Values from experiment

[lab-measured] YBa2Cu3O7 (maximum, at optimal oxygen content (O7-delta)): superconducting temperature = 92 K
[lab-measured] HoBa2Cu3O7 (ceramic, unirradiated): superconducting temperature = 93.3 K
[lab-measured] La5Rh4: superconducting temperature = 1.2 K
[lab-measured] Li0.9Mo6O17 (purple bronze, approximate value): superconducting temperature = 2 K